## Ag3AsS3 (at 633 nm, proustite, r33, unclamped)
Lab-measured results
Pockels coefficient: 0.22 pm/V

## CdS (P63mc, greenockite, r33, clamped)
Lab-measured results
Pockels coefficient: 2.4 pm/V

## GaAs (F-43m, zincblende, r41, derived from absolute Raman efficiencies)
Lab-measured results
Pockels coefficient: 1.5 pm/V

## LiNbO3 (at 633 nm, r22 unclamped, absolute value, congruent, doped 2 mol% ZrO2, 298 K)
Lab-measured results
Pockels coefficient: 5.2 pm/V

## LiNbO3 (at 633 nm, r222 (r22), unclamped, absolute value, congruent doped with 0.25 mol% In, 298 K)
Lab-measured results
Pockels coefficient: 5.4 pm/V

## Ba2NaNb5O15 (r51, clamped)
Lab-measured results
Pockels coefficient: 95 pm/V

## KTiOAsO4 (at 1064 nm, r13, unclamped)
Lab-measured results
Pockels coefficient: 15 pm/V

## LiTaO3 (at 3391.3 nm, r22, unclamped, 298 K)
Lab-measured results
Pockels coefficient: 0.3 pm/V

## LiNbO3 (R3c, at 633 nm, r22, unclamped, congruent composition)
Lab-measured results
Pockels coefficient: 6.8 pm/V

## RbH2PO4 (at 546 nm, r41)
Lab-measured results
Pockels coefficient: 9 pm/V

## KNbO3 (at 633 nm, orthorhombic, r33, at 1 kHz, 298 K)
Lab-measured results
Pockels coefficient: 64 pm/V

## InP (F-43m, at 1060 nm, zincblende, r41, unclamped (constant stress))
Lab-measured results
Pockels coefficient: -1.45 pm/V

## Ag3AsS3 (r33)
Lab-measured results
Pockels coefficient: 0.9 pm/V

## GaAs (at 1000 nm, r41, wavelength approximate)
Lab-measured results
Pockels coefficient: -1.4 pm/V

## NH4H2PO4 (r63, unclamped (low frequency))
Lab-measured results
Pockels coefficient: -8.5 pm/V

## KNbO3 (orthorhombic, r13)
Lab-measured results
Pockels coefficient: 28 pm/V